Experiment gives CuInTe2 (against ZnTe source, for Te) an isomer shift of -0.01 mm/s.
Experiments find that Ba7CuFe6F34 (C2/m, relative to metallic iron, site 2 (4i), for Fe, 300 K) has an isomer shift of 0.437 mm/s.
Experiments find that SnS2 (P-3m1, CdI2 type, relative to SnO2, for Sn, 295 K) has an isomer shift of 1.16 mm/s.
Experiment gives K2FeO4 (relative to 57Co in Pt source, for Fe, 298 K) an isomer shift of -1.269 mm/s.